{"formula": "TiN (ceramic, load 0.5 N, nanocrystalline, sintered 1400 C at 4 GPa, 1-3% porosity, 293 K)", "source": "measured", "Vickers hardness [GPa]": 28}
{"formula": "BN (c-BN)", "source": "measured", "Vickers hardness [GPa]": 70}